## MnFe2O4 (Fd-3m, polycrystal, spinel, tetrahedral A site, 85% Mn and 15% Fe, for Mn-O, 300 K)
Experimental results
bond length: 2.016 Å

## Ca0.667Er0.333S1.1665 (Fm-3m, powder, NaCl type, mean cation-S distance, cation vacancies, prepared at 1200 C, for (Ca,Er)-S)
Experimental results
bond length: 2.82 Å

## BaNa2 (for Ba-Na)
Experimental results
bond length: 4.32 Å

## KCuCl3 (distorted NH4CdCl3 type, 4 short bonds of distorted octahedron, for Cu-Cl)
Experimental results
bond length: 2.29 Å